Measured properties

formula	density (experimental) [g/cm³]
ZrSi2 (300 K)	4.9
Cu2HgGeS4 (Pmn21, wurtz-stannite, 300 K)	5.526